composition, source, bond length [Å]
Al2O3 (for Al-O), experimental, 1.85
"UIr2 (Fd-3m, MgCu2 type (C15), for U-Ir, 293 K)", experimental, 3.1132
"K2Cr2O7 (bridging O, for Cr-O)", experimental, 1.79
"As4S3 (Pnma, α-dimorphite, shortest As-As, within molecule, for As-As)", experimental, 2.445